Measured properties

## BaFe12O19 (film, M-type hexaferrite, thick PLD film on c-plane sapphire)
Experimental results
saturation magnetisation: 0.42 T

## Co0.785Cr0.215 (film, DC sputtered, 19.5 wt% Cr, 0.80 um thick)
Experimental results
saturation magnetisation: 0.47 T

## TbFeO3 (orthorhombic distorted perovskite, weak ferromagnetism of canted antiferromagnet, along c)
Experimental results
saturation magnetisation: 0.014 T

## Ni2MnGa (10M martensite, nominal composition)
Experimental results
saturation magnetisation: 0.6 T

## LaCo5 (P6/mmm, CaCu5 type, 298 K)
Experimental results
saturation magnetisation: 0.91 T

## Ni0.624Fe0.176Rh0.2 (Fm-3m, powder, fcc, 293 K)
Experimental results
saturation magnetisation: 0.81 T

## Co (P63/mmc, hcp, 4.2 K)
Experimental results
saturation magnetisation: 1.8 T

## CrO2 (approximate, pure CrO2)
Experimental results
saturation magnetisation: 0.6 T